formula, source, defect level above the valence band [eV]
"Si (donor, interstitial-substitutional pair, for Cu-Cu pair)", experimental, 0.09
"Ge (acceptor, low concentration, for Pt)", experimental, 0.04
"GaN (film, C on N site, 0/-1 transition, MOCVD p-type, for C)", experimental, 0.88
"GaAs (acceptor, deep, one of two levels listed, for Cu)", experimental, 0.15
"GaAs (F-43m, zincblende, acceptor, for Be)", experimental, 0.028
"SiC (P63mc, 4H, acceptor, for Ga)", experimental, 0.3
"InP (first acceptor, substitutional, for Ni)", experimental, 0.48
"NiO (film, acceptor, first ionization level, sputtered film, for Ni vacancy)", experimental, 0.35
"Ge (substitutional acceptor, 0/-, p-type, Arrhenius activation energy, for Ni)", experimental, 0.217
"FeSi2 (ceramic, low-temperature semiconducting phase, acceptor, Fe0.92Mn0.08Si2, low purity, for Mn, 200 to 500 K)", experimental, 0.118
"GaAs (acceptor, first ionization level (E1), for Cu)", experimental, 0.15
"Ge (substitutional Cu, acceptor, -/2- transition, for Cu, 145 K)", experimental, 0.322
"GaAs (Cu-related acceptor, separate centre from the 0.156 eV one, for Cu)", experimental, 0.45
"Si (donor, substitutional, for Pd)", experimental, 0.31
"C (diamond, acceptor ionization energy, for B)", experimental, 0.368
"Ge (acceptor, for Hg)", experimental, 0.092